Measured properties

## Au (298 to 673 K)
Lab-measured results
linear thermal expansion coefficient: 15 10⁻⁶/K

## ZrSi2 (orthorhombic)
Lab-measured results
linear thermal expansion coefficient: 8.6 10⁻⁶/K